composition & method & density [g/cm³] \\
\hline
FeAl (Pm-3m, B2) & experiment & 5.6 \\
B (ceramic, sintered) & experiment & 2.3 \\